As measured, MgF2 (P42/mnm, rutile, in the basal plane) is found to have a static permittivity of 5.5.

Ca2ErTaO6 (ceramic, microwave frequency) was studied experimentally, and its static permittivity equals 26.

As measured, Ca0.61Nd0.26TiO3 (ceramic, at microwave frequencies) is found to have a static permittivity of 108.

Ba3ZnTa2O9 (ceramic, perovskite, at 7 GHz) was studied experimentally, and its static permittivity equals 29.

Si (Fd-3m, diamond, 500 Hz to 30 MHz) was studied experimentally, and its static permittivity equals 11.7.

As measured, GaN (P63mc, wurtzite) is found to have a static permittivity of 9.87.

NiNb2O6 (at 5-500 kHz, along a, 298 K) was studied experimentally, and its static permittivity equals 16.

CdSe (hexagonal, 6mm, along c) was studied experimentally, and its static permittivity equals 10.65.

As measured, GaN is found to have a static permittivity of 9.87.

As measured, MgTi2O5 (ceramic, microwave frequency) is found to have a static permittivity of 17.4.

C (Fd-3m, diamond, low frequency, 300 K) was studied experimentally, and its static permittivity equals 5.58.

As measured, ZrS2 (P-3m1, CdI2 type, from oscillator fit to reflectance, in the basal plane, 298 K) is found to have a static permittivity of 34.5.

As measured, CsBr (Pm-3m, CsCl structure, 500 Hz to 20 MHz, 300 K) is found to have a static permittivity of 6.68.

SrBi2Ta2O9 (film, epitaxial film, thickness independent down to 20 nm, along c) was studied experimentally, and its static permittivity equals 55.

As measured, Ba3.6Sr0.9Nd9Ti18O54 (ceramic, at microwave frequencies) is found to have a static permittivity of 86.7.

CaCO3 (calcite, logging-tool table value, heading misprinted as farads/m) was studied experimentally, and its static permittivity equals 7.5.

As measured, CdSe (P63mc, wurtzite, constant stress, along a) is found to have a static permittivity of 9.7.

As measured, NdBO3 (ceramic, at microwave frequency) is found to have a static permittivity of 11.

As measured, SrSO4 (celestine, at about 100 MHz, along b) is found to have a static permittivity of 18.5.

Sr2.4Ca0.6Ti2O7 (ceramic, at 2.5 GHz) was studied experimentally, and its static permittivity equals 57.9.

As measured, CaCO3 (R-3c, calcite, at audio frequency, along c, 293 K) is found to have a static permittivity of 8.

As measured, Al2O3 (ceramic, at 1 kHz, 99% alumina, 298 K) is found to have a static permittivity of 9.7.

As measured, AlN (ceramic, averaged over window operating temperatures) is found to have a static permittivity of 8.27.

As measured, ZnO (film, c-axis oriented film on sapphire) is found to have a static permittivity of 8.5.